[measured] AgBr (Fm-3m, rock-salt, indirect): band gap = 2.65 eV
[measured] CdSiP2 (I-42d, chalcopyrite, pseudodirect, undoped, 300 K): band gap = 2.21 eV
[measured] GaAs (n-type): band gap = 1.35 eV
[measured] PbTe (Fm-3m, cubic, direct, 77 K): band gap = 0.22 eV
[measured] SiC (P63mc, 4H, excitonic gap, Eg minus exciton binding energy, 2 K): band gap = 3.27 eV
[measured] CuInSe2 (film, 1.8e+16 carriers per cm³, Cu-poor, Cu/In = 0.79, electrodeposited, Se-annealed): band gap = 0.99 eV
[measured] BP (F-43m, sphalerite, indirect, to X; spin-orbit splitting removed): band gap = 2.0 eV
[measured] ZnSiP2 (pseudodirect, possibly indirect, 298 K): band gap = 2.07 eV
[measured] GaN (P63mc, wurtzite, 300 K): band gap = 3.43 eV
[measured] CdSiAs2: band gap = 1.6 eV
[measured] InAs (direct, 0 K): band gap = 0.4 eV
[measured] Cu2ZnSnSe4 (approximate value, photoluminescence, 298 K): band gap = 1.0 eV
[measured] AlP (indirect, 300 K): band gap = 2.43 eV
[measured] CeO2 (cubic): band gap = 3.2 eV
[measured] InP (F-43m, zincblende, optical absorption, 300 K): band gap = 1.26 eV
[measured] MgCl2: band gap = 9.2 eV
[measured] CuIn5S8 (film, layer in solar cell, quantum efficiency cutoff): band gap = 1.31 eV
[measured] GaP (F-43m, zincblende, 300 K): band gap = 2.26 eV
[measured] Cu2MnSnS4 (I-42m, stannite, direct): band gap = 1.59 eV
[measured] Bi2O3 (α, monoclinic): band gap = 2.8 eV
[measured] InAs (direct, at zone centre, 0 K): band gap = 0.42 eV
[measured] WO3 (γ, monoclinic I, 298 K): band gap = 2.6 eV
[measured] InP (direct, 300 K): band gap = 1.28 eV
[measured] InAs (p-type wafer, sulfide-passivated surface, scanning tunnelling spectroscopy): band gap = 0.41 eV